Q: What electron mass has been measured for GaAs (conduction-band minimum at zone centre, 298 K)?
A: 0.0636 m_e.

Task: give the experimental result for InAs (7e+15 carriers per cm³, n-type, liquid-nitrogen temperature, 77 K).
Answer: electron mass 0.026 m_e

Task: give the experimental result for InP (at Γ).
Answer: electron mass 0.077 m_e

Task: give the experimental result for GaAs (bulk).
Answer: electron mass 0.0665 m_e

Task: give the experimental result for InN (along c).
Answer: electron mass 0.07 m_e

Task: give the experimental result for InSb (F-43m, zinc blende).
Answer: electron mass 0.0139 m_e

Task: give the experimental result for SiC (F-43m, 3C, transverse).
Answer: electron mass 0.247 m_e

Task: give the experimental result for SnO2 (P42/mnm, rutile, along c).
Answer: electron mass 0.23 m_e